compound, source, hyperfine field [kOe]
"FeN0.116 (martensite, Fe site, 1st neighbour of N, for Fe, 80 K)", measured, 316
"Sm3Fe5O12 (Ia-3d, garnet, from 154Sm resonance, for Sm, 4.2 K)", measured, 3040
"La0.6Sr0.4FeO3 (R-3c, rhombohedral, Fe(3-x)+ sextet 2, oxygen-deficient, quenched in CO/CO2 90:10, for Fe, 130 K)", measured, 526.4
"GdFe2Si2 (for Gd, 4.1 K)", measured, 283